When SiC (F-43m, 3C, indirect, 298 K) is measured, the optical gap is 2.2 eV.
When AlN (film, hexagonal, RF-sputtered, disordered polycrystalline, c-axis oriented, optical transmission) is measured, the optical gap is 4.9 eV.
Researchers measured LiYF4 (from absorption maximum at 116 nm, Ho-doped crystal, VUV absorption) and found that its optical gap is 10.7 eV.
Researchers measured ZnO (film, Al-doped, sputtered in Ar at 100 C, Tauc plot, 298 K) and found that its optical gap is 3.2 eV.
When BaCeO3 (powder, onset of absorption edge, air-annealed, optical transmission) is measured, the optical gap is 3.1 eV.
Researchers measured C (amorphous, film, diamond-like carbon, magnetron sputtered at 200 W) and found that its optical gap is 2.0 eV.
Researchers measured CdGa2Se4 (parallel orientation) and found that its optical gap is 2.6 eV.
When AgGaGeS4 (150 K) is measured, the optical gap is 3.0 eV.
When Si (amorphous, film, hydrogenated, optical absorption) is measured, the optical gap is 1.8 eV.
Researchers measured NaF and found that its optical gap is 10.5 eV.
When C0.87H0.13 (amorphous, film, a-C:H, 79% sp3, Tauc extrapolation) is measured, the optical gap is 1.5 eV.
Researchers measured AgBr (indirect exciton gap, below band gap by exciton binding energy) and found that its optical gap is 2.7 eV.